{"formula": "SnO2 (295 to 923 K)", "source": "experimental", "linear thermal expansion coefficient [10⁻⁶/K]": 3.76}
{"formula": "Dy2O3 (Ia-3, C-type rare earth, approximate common value for several sesquioxides, 933 to 1803 K)", "source": "experimental", "linear thermal expansion coefficient [10⁻⁶/K]": 9.4}
{"formula": "TaB2 (hexagonal)", "source": "experimental", "linear thermal expansion coefficient [10⁻⁶/K]": 8.5}
{"formula": "Be (grade I-220-H, 298 K)", "source": "experimental", "linear thermal expansion coefficient [10⁻⁶/K]": 11.3}
{"formula": "AgI (α-, β-AgI, 750 K)", "source": "experimental", "linear thermal expansion coefficient [10⁻⁶/K]": 44.6}
{"formula": "SiO2 (amorphous, fused silica, listed at 100 °C, possibly mean from 0 °C, 373 K)", "source": "experimental", "linear thermal expansion coefficient [10⁻⁶/K]": 0.51}
{"formula": "BN (ceramic, perpendicular to pressing direction, 2.08 g/cm3, contains 6% B2O3, 348 to 1273 K)", "source": "experimental", "linear thermal expansion coefficient [10⁻⁶/K]": 0.9}
{"formula": "AlN (ceramic, 298 to 473 K)", "source": "experimental", "linear thermal expansion coefficient [10⁻⁶/K]": 3.5}
{"formula": "Ca0.025Mg2Al4.05Si4.95O18 (hexagonal cordierite (indialite structure), along a, 298 to 1083 K)", "source": "experimental", "linear thermal expansion coefficient [10⁻⁶/K]": 2.63}
{"formula": "Al2O3 (ceramic, sintered, 273 to 473 K)", "source": "experimental", "linear thermal expansion coefficient [10⁻⁶/K]": 6.7}
{"formula": "U3Si2 (P4/mbm, tetragonal, 298 to 473 K)", "source": "experimental", "linear thermal expansion coefficient [10⁻⁶/K]": 13.54}
{"formula": "Pb (20 K)", "source": "experimental", "linear thermal expansion coefficient [10⁻⁶/K]": 11.4}